Reported measurements

Mo0.33Rh0.67 (ε, hexagonal close-packed, congruent, liquidus maximum) | experimental | melting point 2080 °C
Hg3Tl2TeSe3 (incongruent) | experimental | melting point 406 °C
Cu | experimental | melting point 1090 °C
WOF4 (triple point) | experimental | melting point 105 °C
NbC (cubic (A1)) | experimental | melting point 3500 °C
Mg17Sr2 | experimental | melting point 606 °C
PuPd (incongruent (peritectic)) | experimental | melting point 1150 °C
Mg | experimental | melting point 650 °C
CaS | experimental | melting point 2400 °C
OsO4 | experimental | melting point 41 °C
KNbOCl4 (table footnote: melts with decomposition) | experimental | melting point 428 °C
Ba | experimental | melting point 735 °C